When PbBi4S7 (orthorhombic, orthorhombic type with b = 6002 pm) is measured, the unit cell is a = 13.343 Å, b = 60.022 Å, c = 4.033 Å.
When CdGa2Se4 (I-4, thiogallate type (defect chalcopyrite)) is measured, the unit cell is a = 5.7 Å.
Researchers measured RbI (Fm-3m, powder, rock-salt, 298 K) and found that its unit cell is a = 7.34 Å.
When Ca5Si6O16(OH)2 (clinotobermorite 9 A, monoclinic subcell, A2/m setting) is measured, the unit cell is a = 5.58 Å, b = 3.65 Å, c = 18.78 Å.
Researchers measured CsReCl4 (orthorhombic) and found that its unit cell is a = 14.08 Å, b = 14 Å, c = 10.69 Å.
When BCl3 (P63, P6_3, 80 K) is measured, the unit cell is a = 6.14 Å, c = 6.6 Å.
When CuBiS2 (emplectite) is measured, the unit cell is b = 3.92 Å.
When Ca2Al1.5Mn1.5(SiO4)3OH (piemontite) is measured, the unit cell is a = 8.95 Å, b = 5.7 Å.
When Nb0.8V0.2 is measured, the unit cell is a = 3.27 Å.
When (NH4)2HPO4 (monoclinic) is measured, the unit cell is a = 10.72 Å, b = 6.68 Å, c = 8.03 Å.
Researchers measured MgB2UO7 (orthorhombic, Pcam setting) and found that its unit cell is a = 9.747 Å, b = 7.315 Å, c = 7.911 Å.
Researchers measured Ca5Si6O16(OH)2 (tobermorite 9 A, orthorhombic subcell, Pnmm setting) and found that its unit cell is a = 5.58 Å, b = 3.65 Å, c = 18.78 Å.
When Nb2O5 (M, β-monoclinic) is measured, the unit cell is a = 22.1 Å.
Researchers measured HfOs2 (P63/mmc, C14) and found that its unit cell is a = 5.184 Å, c = 8.468 Å.
Researchers measured Se (orthorhombic) and found that its unit cell is a = 26.32 Å, b = 6.88 Å, c = 4.34 Å.
When Al80Pd10Ru10 (decagonal quasicrystal, period along tenfold axis, rounded, along c) is measured, the unit cell is c = 16 Å.
When CaB6 (cubic) is measured, the unit cell is a = 4.15 Å.
Researchers measured Li8AmO6 (powder, Li8PbO6 type, hexagonal) and found that its unit cell is a = 5.62 Å, c = 15.96 Å.
When MnBi (P63/mmc, NiAs type) is measured, the unit cell is a = 4.3 Å, c = 6.112 Å.
When La0.8Sr0.2Fe0.9Ni0.1O3 (powder, orthorhombic perovskite, oxygen content 3-delta, delta not stated; calcined at 900 C) is measured, the unit cell is a = 5.52 Å, b = 7.81 Å, c = 5.55 Å.
Researchers measured EuNb2O6 (tetragonal) and found that its unit cell is a = 12.345 Å, c = 3.86 Å.
Researchers measured VS (P63/mmc, B8) and found that its unit cell is a = 3.35 Å, c = 5.796 Å.
When Mn (γ, face-centered tetragonal, face-centred tetragonal cell) is measured, the unit cell is a = 3.77 Å, c = 3.53 Å.
Researchers measured U (Im-3m, γ, bcc, phase stable at 775-1130 C) and found that its unit cell is a = 3.524 Å.